[measured] InGaO3 (orthorhombic, metastable phase): unit cell = a = 5.176 Å, b = 5.365 Å, c = 7.548 Å
[measured] KAl3(OH)6(SO4)2 (R-3m, alunite): unit cell = a = 7.02 Å, c = 17.223 Å
[measured] AlSb (F-43m, zinc blende): unit cell = a = 6.135 Å
[measured] GeSe0.7Te0.3 (hexagonal, 482 K): unit cell = a = 3.836 Å, c = 15.69 Å
[measured] Ca2P4O12(H2O)4: unit cell = a = 7.668 Å, b = 12.895 Å, c = 7.144 Å
[measured] Pt5Zn21 (cubic): unit cell = a = 18.116 Å
[measured] ErSCl (FeOCl type): unit cell = a = 5.26 Å, b = 3.974 Å, c = 7.44 Å
[measured] Ta2O5 (tantite): unit cell = a = 3.8 Å, b = 3.79 Å, c = 35.74 Å
[measured] V3Si (cubic): unit cell = a = 4.725 Å
[measured] GeBi2Te4 (trigonal): unit cell = a = 4.322 Å
[measured] Cd0.91Ni0.02Mg0.07S (P63mc, film, wurtzite, nominal composition): unit cell = a = 4.114 Å, c = 6.68 Å
[measured] ScGaZnO4 (R-3m, (1,1)-type): unit cell = a = 3.259 Å, c = 25.91 Å
[measured] Pd0.3Rh0.7Te2 (Pa-3, polycrystal, pyrite, prepared at 60 kbar, 1000 C): unit cell = a = 6.492 Å
[measured] NiB6O7(OH)6(H2O)5 (monoclinic, P21/b setting): unit cell = a = 8.936 Å, b = 21.755 Å, c = 7.194 Å
[measured] Ba2NaNb5O15 (tetragonal, high-temperature tetragonal phase, rounded value): unit cell = c = 4 Å
[measured] MoCl5 (α): unit cell = a = 17.31 Å, b = 17.81 Å, c = 6.079 Å
[measured] Ni48Mn39In11Si2 (Pm-3m, polycrystal, B2, ribbon annealed at 1173 K, 298 K): unit cell = a = 2.987 Å
[measured] Sr10(PO4)6O0.9(OH)0.2 (P63/m, apatite): unit cell = a = 9.71 Å, c = 7.279 Å
[measured] Rb2Be(SO4)2(H2O)2: unit cell = a = 11.371 Å, b = 11.858 Å, c = 7.431 Å
[measured] Be5Pd: unit cell = a = 5.99 Å
[measured] Be2BO3(OH)(H2O) (berborite-2T): unit cell = a = 4.431 Å, c = 10.663 Å
[measured] Ca2MnO3.85F0.15 (I4/mmm, powder, K2NiF4 type, along a, 298 K): unit cell = a = 3.694 Å
[measured] KB5O8(H2O)4: unit cell = c = 8.97 Å
[measured] Nb0.05V0.5Ti0.45 (Im-3m, β (bcc)): unit cell = a = 3.155 Å